Reported measurements

In the laboratory, ZnSO4(H2O)7 (orthorhombic, single value listed) shows a refractive index of 1.457.

According to lab measurements, Se (at 1060 nm, along c, 298 K) has a refractive index of 3.608.